Table 1. Band gap of some solids
Material	E_g (eV)
IrSiY	0
Li2BaSiSe4	2.47
Tl2SiS3	2.6
CaAl2Si2	0